Experimental results

compound & method & melting point [°C] \\
\hline
Pb8O2(SO4)(Si4O13) (monoclinic) & experiment & 785 \\